Experimental results

| composition | refractive index, experimental |
|---|---|
| GaAs (at 1150 nm, cubic, point group -43m) | 3.43 |